Experimental results

formula, source, unit cell
"PbBi4Te7 (superstructure-III, hexagonal)", lab-measured, "a = 4.44 Å, c = 107.4 Å"
Na2C2, lab-measured, "a = 6.756 Å, c = 12.688 Å"
"Zn71.9Mg9.1Yb19.0 ((Zn,Mg)4RE type, hexagonal)", lab-measured, "a = 14.429 Å, c = 14.252 Å"
"Pr5Si4 (P41212, Zr5Si4 type)", lab-measured, "a = 7.9 Å, c = 14.91 Å"
"ZnMoO4(H2O) (triclinic, ideal formula, usually water-deficient; twinned crystals)", lab-measured, "a = 10.29 Å, b = 6.91 Å, c = 6.93 Å"
"V2C (P63/mmc, β)", lab-measured, "a = 2.888 Å, c = 4.574 Å"
Eu3Ba5Cu8O18, lab-measured, "a = 3.864 Å, b = 3.888 Å, c = 31.13 Å"
"Mg1.0667Fe1.9Nb0.0333O4 (Fd-3m, ceramic, spinel, slowly cooled from 1200 C)", lab-measured, a = 8.377 Å
"KMnF4 (monoclinic, 298 K)", lab-measured, a = 7.706 Å
BaPt(OH)6(H2O) (monoclinic), lab-measured, "a = 6.284 Å, b = 6.246 Å, c = 8.574 Å"
"NdPMo12O40(H2O)30 (Fd-3m, cubic, structure type B)", lab-measured, a = 23.15 Å
"Al2Si4O10(OH)2 (pyrophyllite, monoclinic)", lab-measured, "a = 5.172 Å, b = 8.958 Å, c = 18.676 Å"
Ba2ZnGe2OS6 (tetragonal), lab-measured, "a = 9.636 Å, c = 6.451 Å"
C (hexagonal), lab-measured, "a = 2.46 Å, c = 6.71 Å"
"NaAl(PO4)F (lacroixite, monoclinic)", lab-measured, b = 8.19 Å
Ca3Si2O7 (rankinite), lab-measured, "a = 10.61 Å, b = 8.91 Å, c = 7.85 Å"
"H2O (P63/mmc, ice Ih, first of two crystals)", lab-measured, "a = 4.511 Å, c = 7.349 Å"
"YCoAl (P63/mmc, MgZn2 type)", lab-measured, "a = 5.39 Å, c = 8.67 Å"
CuP4O11 (triclinic), lab-measured, "a = 9.193 Å, b = 9.248 Å, c = 10.516 Å"
"LaOF (R-3m, γ)", lab-measured, "a = 4.051 Å, c = 20.038 Å"
Ca2P2O7(H2O)2, lab-measured, "a = 7.38 Å, b = 8.31 Å, c = 6.7 Å"
"Rb2Sn2S8 (β, orthorhombic)", lab-measured, "a = 9.987 Å, b = 19.635 Å, c = 13.747 Å"
"Ni0.8Al0.2(OH)2(CO3)0.10(H2O)0.72 (powder, takovite-type layered double hydroxide, as-precipitated, bulk Ni:Al 4.1)", lab-measured, c = 22.6 Å
"K2UO4 (I4/mmm, K2MgF4 type)", lab-measured, "a = 4.335 Å, c = 13.1 Å"
"Fe20C9 (monoclinic, Pd5B2 type)", lab-measured, "a = 11.562 Å, b = 4.57 Å, c = 5.06 Å"
Ca2SiO4(H2O), lab-measured, "a = 9.487 Å, b = 9.179 Å, c = 10.666 Å"
"SiO2 (P6222, β-quartz, 873 K)", lab-measured, "a = 5.01 Å, c = 5.47 Å"
"BaCoO2 (P3121, hexagonal, BaZnO2 type)", lab-measured, "a = 5.85 Å, c = 6.73 Å"
"Fe (Im-3m, δ, bcc, 1712 K)", lab-measured, a = 2.935 Å
Na5Al5Si19O48(H2O)12 (dachiardite), lab-measured, "a = 18.73 Å, b = 7.54 Å, c = 10.3 Å"
"Mg21Ga5Hg3 (I41/a, Ge8Pd21 type)", lab-measured, "a = 14.539 Å, c = 11.595 Å"
"Ba8CoRh6O21 (2H-perovskite related, hexagonal axes, composite superspace description)", lab-measured, a = 10.043 Å